Values from experiment

| compound | electron affinity [eV], measured |
|---|---|
| KI | 1.2 |
| Na2KSb (cubic, p-type photocathode) | 1 |
| Cs2Te | 0.25 |
| Cu2O (Pn-3m, cuprite, approximate) | 3.3 |
| Cs2O (film, n-doped surface layer) | 0.6 |
| MoO3 (film) | 6.7 |
| Cs3Bi | 1.5 |
| SnO2 (conduction band minimum relative to vacuum) | 4.3 |
| C (diamond, fluorine-terminated surface) | 2.6 |
| K3Sb (hexagonal, n-type) | 1.6 |
| PbTe (77 K) | 4.6 |
| TiO2 (I41/amd, anatase, conduction band minimum relative to vacuum) | 4.1 |
| K3Sb (cubic, p-type photocathode) | 0.9 |
| C ((111) face, diamond, B-doped, hydrogen-terminated) | -0.9 |
| ZnS (300 K) | 3.9 |
| CdTe (approximate value) | 4.4 |